[measured] Tb4Th5S16 (monoclinic, B-centred cell): unit cell = a = 16.27 Å, b = 10.6 Å, c = 13.69 Å